composition & method & resistivity [μΩ cm] \\
\hline
Zn (along c, 298 K) & experiment & 5.58 \\
Ag0.96Pd0.04 & experiment & 3.7 \\
MoSi2 (film, approximate, metal on polysilicon, annealed 1100 C) & experiment & 90 \\
Pt (temperature-dependent part, residual resistivity subtracted, 70 K) & experiment & 1.5 \\
Mg (400 K) & experiment & 6.19 \\
YSi2 (298 K) & experiment & 69 \\
Zr (hcp) & experiment & 42.4 \\
Sc (residual resistivity subtracted, 200 K) & experiment & 29.8 \\
Cu0.994Pd0.006 (99 wt% Cu, 350 K) & experiment & 2.59 \\
K (conductivity, rounded to integer) & experiment & 7.14 \\
Ga (printed as conductivity, 298 K) & experiment & 15.2 \\
Ag0.010Pd0.990 (1 wt% Ag, 100 K) & experiment & 3.97 \\
W (ideal, residual resistivity subtracted, 273 K) & experiment & 4.82 \\
Sc (P63/mmc, hcp, 298 K) & experiment & 55.6 \\
Cs (Im-3m, bcc, 273 K) & experiment & 19.3 \\
TiSi2 & experiment & 17 \\